Measured properties

Si (interstitial oxygen, without hydrogen, for O) by measurement -> activation energy of diffusion 2.5 eV
Li3NiMnCoO6 (hexagonal layered, tracer diffusion, single joint fit to LixCoO2 and LixNi1/3Mn1/3Co1/3O2, x = 0.65-1, for Li) by measurement -> activation energy of diffusion 0.8 eV
W (Im-3m, bcc, for W) by measurement -> activation energy of diffusion 5.4 eV
ZnS (for Mn) by measurement -> activation energy of diffusion 2.46 eV
V (Im-3m, bcc, for N) by measurement -> activation energy of diffusion 1.565 eV
Si (amorphous, film, sputtered, above 500 C, for Si) by measurement -> activation energy of diffusion 4.4 eV
Mn0.18Pt0.82 (Pm-3m, L1_2 (Cu3Au type), Pt-rich, structural vacancies, for Mn, 1023 to 1283 K) by measurement -> activation energy of diffusion 0.55 eV
TiAl (γ, Ti self-diffusion, for Ti) by measurement -> activation energy of diffusion 2.59 eV
H3OUO2AsO4(H2O)3 (for H) by measurement -> activation energy of diffusion 0.8 eV
ZnO (interstitial zinc, for Zn, 463 to 623 K) by measurement -> activation energy of diffusion 0.55 eV
Th (α, self-diffusion, for Th) by measurement -> activation energy of diffusion 3.3217 eV
RbCl (extrinsic region, for Na) by measurement -> activation energy of diffusion 0.59 eV
Si (for Ge, 1150 to 1660 K) by measurement -> activation energy of diffusion 5.335 eV
Si (for Ga, 1373 to 1623 K) by measurement -> activation energy of diffusion 3.5 eV
NaCl (lattice diffusion, for Cl) by measurement -> activation energy of diffusion 2.218 eV
GaAs (low concentration limit, for Cd) by measurement -> activation energy of diffusion 2.8 eV
Si (dislocation density 5e3 per cm2, for Ag) by measurement -> activation energy of diffusion 1.39 eV
InSb (for Ag) by measurement -> activation energy of diffusion 0.25 eV
Nb (for C, 403 to 2613 K) by measurement -> activation energy of diffusion 1.4709 eV
Si (combined data cover 1100-1400 C, for Si) by measurement -> activation energy of diffusion 4.78 eV
Ti (α, for H, 773 to 1097 K) by measurement -> activation energy of diffusion 0.54 eV
Ge (for Al) by measurement -> activation energy of diffusion 3.45 eV
W (for U) by measurement -> activation energy of diffusion 4.3364 eV
AgCl (for Cs) by measurement -> activation energy of diffusion 0.83 eV
Nb (bcc, interstitial solute, for N) by measurement -> activation energy of diffusion 1.51 eV
CoSi2 (film, volume diffusion, for P, 873 to 1073 K) by measurement -> activation energy of diffusion 2.6 eV
C (Fd-3m, diamond, effective, trap-limited, deuterium from RF plasma, 5e19 cm-3 boron, homoepitaxial, for H) by measurement -> activation energy of diffusion 0.35 eV
Si (low dopant concentration, for B) by measurement -> activation energy of diffusion 3.7 eV
ZrN0.78 (for N, 1873 to 2473 K) by measurement -> activation energy of diffusion 3.3954 eV
Ag (dilute, for Cd, 863 to 1213 K) by measurement -> activation energy of diffusion 1.81 eV
Fe (bcc, for N) by measurement -> activation energy of diffusion 0.777 eV
Ti0.903Mn0.097 (β (bcc), tracer diffusion, straight-line Arrhenius fit, for Ti) by measurement -> activation energy of diffusion 1.77 eV